- ZnO (P63mc, wurtzite): elastic constant C13 (experimental) 90 GPa
- Mg1.82Fe0.18SiO4 (olivine, 298 K): elastic constant C13 (experimental) 70.5 GPa
- Ag2Al (P63/mmc, hcp, 298 K): elastic constant C13 (experimental) 74.6 GPa
- Mg2SiO4 (forsterite (olivine)): elastic constant C13 (experimental) 68.4 GPa
- Mg0.85Fe0.15SiO3 (orthopyroxene, orthopyroxene, 85% enstatite): elastic constant C13 (experimental) 57.3 GPa
- (NH4)2BeF4 (290 K): elastic constant C13 (experimental) 16 GPa
- Al2O3 (sapphire, 298 K): elastic constant C13 (experimental) 110.9 GPa
- CaCO3 (R-3c, calcite, 348 K): elastic constant C13 (experimental) 53.32 GPa